Values from experiment

| compound | melting point [°C], lab-measured |
|---|---|
| ThN (Fm-3m, NaCl type, under 2 atm nitrogen) | 2820 |
| RuO4 | 27 |
| BaBi10B6O25 (congruent) | 690 |
| W2B (I4/mcm, CuAl2 type) | 2670 |
| AuCdSb (congruent) | 515 |
| GeSnSb4Te8 (orthorhombic, congruent) | 677 |
| CdIn6Se10 (incongruent) | 850 |
| NiSb2 (nisbite, incongruent, to breithauptite and melt) | 621 |
| Tl2S3 (amorphous, in N2) | 260 |
| Gd3Ga5O12 | 1750 |
| ScPO4 | 1780 |
| Co (freezing point) | 1494 |
| LiCl (α) | 606 |
| TiC | 3020 |
| Na | 97.5 |
| TiIr (Pm-3m, β, CsCl type, congruent) | 2130 |
| KI | 667 |
| MoB2 | 2250 |
| Na2TiF6 (hexagonal, decomposes and volatilises on melting) | 700 |
| Hg (α) | -38.836 |
| AuSn2 (ε, orthorhombic, incongruent) | 309 |
| Ag0.943Au0.057 | 970 |
| V (Im-3m, bcc) | 1915 |
| Hg2Cl2 (melting accompanied by decomposition) | 525 |
| Ca3SiO5 (incongruent) | 2070 |
| Rb3(AlSe2)3(GeSe2)7 (monoclinic, congruent) | 730 |
| GaBr3 | 121 |
| Al (fcc) | 660.2 |
| KHF2 | 238.7 |
| Cr2O3 | 2437 |
| KCl (sylvine) | 776 |
| GaSb (F-43m, zincblende) | 728 |